TiC | measured | microindentation hardness 2400 kgf/mm²
MoC (simple hexagonal, 100 g load) | measured | microindentation hardness 1500 kgf/mm²
SiC (6H, average over anisotropy, 300 K) | measured | microindentation hardness 3720 kgf/mm²
V3N (hexagonal) | measured | microindentation hardness 1900 kgf/mm²
MoSi2 (annealed, load 50 g) | measured | microindentation hardness 735 kgf/mm²
TiSi2 (100 g load) | measured | microindentation hardness 986 kgf/mm²
BeO (P63mc, (000-1) face, wurtzite) | measured | microindentation hardness 1100 kgf/mm²
TiB2 (P6/mmm, AlB2 type) | measured | microindentation hardness 3370 kgf/mm²
NiSi2 (ζ, load 50 g) | measured | microindentation hardness 1560 kgf/mm²
W2B5 (50 g load, 293 K) | measured | microindentation hardness 2700 kgf/mm²
Mo2C (50-100 g load) | measured | microindentation hardness 1600 kgf/mm²
V (film, deposited at 540 °C, grain size 0.7 um) | measured | microindentation hardness 115 kgf/mm²
CrSi2 (ceramic, 100 g load, hot-pressed) | measured | microindentation hardness 1150 kgf/mm²
Pd3B (Pnma, cementite type) | measured | microindentation hardness 470 kgf/mm²
WSi2 (I4/mmm, polycrystal, MoSi2 type, hot-pressed) | measured | microindentation hardness 1090 kgf/mm²